Experimental results

compound & method & refractive index \\
\hline
CaMnSiO4 (at 589 nm, glaucochroite, greatest principal value) & experiment & 1.734 \\
CuCl (F-43m, at 656 nm, nantokite, zincblende) & experiment & 1.955 \\
CaHPO4 (P-1, at 589 nm, monetite, approximate, middle principal value) & experiment & 1.615 \\
KHCO3 (P21/c, at 589 nm, monoclinic, greatest principal value) & experiment & 1.578 \\
Ni3(AsO4)2(H2O)8 (at 589 nm, least principal value) & experiment & 1.622 \\
ZnGeP2 (I-42d, chalcopyrite) & experiment & 3.09 \\
CaCuVO4(OH) (P212121, at 589 nm, calciovolborthite, least principal value) & experiment & 2.01 \\
NaBr (Fm-3m, rocksalt) & experiment & 1.62 \\
TiO2 (at 193 nm, 298 K) & experiment & 1.5 \\
Na4Al3Si3O12Cl (at 589 nm, sodalite, natural mineral) & experiment & 1.48 \\
S (Fddd, at 589 nm, orthorhombic, least principal value) & experiment & 1.958 \\
CdS (at 575 nm, hexagonal, in the basal plane) & experiment & 2.518 \\
KI (at 270 nm) & experiment & 1.92 \\
BaFCl (at 589 nm, least principal value) & experiment & 1.633 \\
CaSO4(H2O)0.5 (at 589 nm, β-hemihydrate, varies with preparation, greatest principal value) & experiment & 1.556 \\
Ca6Si3O11(OH)2 (at 589 nm, dellaite, least principal value) & experiment & 1.65 \\